Experimental results

Si (dislocated crystal, for dislocation) | measured | defect level above the valence band 0.43 eV
ZnGeP2 (acceptor, light doping, approximate, for In) | measured | defect level above the valence band 0.4 eV
GaAs (thermal emission activation energy, for Cu) | measured | defect level above the valence band 0.14 eV
Si (radiation-induced, for divacancy) | measured | defect level above the valence band 0.21 eV
Si (acceptor, for Zn) | measured | defect level above the valence band 0.6 eV
SiC (6H, donor, for V) | measured | defect level above the valence band 1.31 eV
Si (donor, interstitial Fe, for Fe) | measured | defect level above the valence band 0.375 eV
C (Fd-3m, diamond, substitutional acceptor, low B concentration, for B) | measured | defect level above the valence band 0.37 eV
CdSe (single donor (0/+), for Cr) | measured | defect level above the valence band 0.64 eV
GaN (N site, approximate, for As) | measured | defect level above the valence band 0.54 eV
GaP (acceptor, Ga site, for Be) | measured | defect level above the valence band 0.056 eV
Si (level H210, hydrogenated p-type, for Pt-H complex) | measured | defect level above the valence band 0.4 eV